Table 6. Band gap of some solids
Material	$E_g$ (eV)
Cu₉Al₄	0
Ta₂Al	0
zirconium trialuminide	0
Ca₃AlSb₃	0.65